composition	superconducting temperature (experimental) [K]
TlBa2Ca3Cu4O11 (Tl-1234, nominal oxygen content)	122
La1.85Sr0.15CuO4 (polycrystal, midpoint)	36.2
PdBiSe (Pa-3, C2)	1
In (tetragonal)	3.37
V (bulk)	5.43
B2Ru3Th (hP6 (CaCu5))	1.79
Zr3Bi (Pm-3n, A15, synthesised at high pressure)	3.4
Mo3Tc	15
H0.12Ta0.88 (bcc)	2.81
HoMo6S8 (Chevrel phase, reentrant, normal again below 0.6 K)	2
YBaSrCu3O7 (approximate maximum value)	84
K3C60 (nominal composition, bulk sample)	18
La1.85Sr0.15CuO4 (approximate value)	35
TlBa2Ca2Cu3O9 (maximum, slightly oxygen-deficient after quenching, nominal oxygen content)	120
(La0.925Ba0.075)2CuO4 (tetragonal, approximate value)	30
Nb3Sn (Pm-3n, A-15)	18.4
MgB2 (film, 100 nm film on sapphire)	36
PuRhGa5 (tetragonal)	8.7
Ca2Al3Si4 (Cmc21)	6.4
NbC (Fm-3m, B1 (NaCl), maximum reported, may be off-stoichiometric)	11.1
Y0.8Ca0.2Ba2Cu2.85Ni0.15O7 (ceramic, nominal composition, oxygen content 7-delta)	76.3
Ti0.618Nb0.361Mn0.021 (Im-3m, bcc, transition midpoint; beta-annealed and quenched)	8.6
Hg (solid, zero resistance)	4.15
NbN0.908 (Fm-3m, polycrystal, delta, B1 (rock-salt), sintered from powder, transition width 1.5 K)	12.3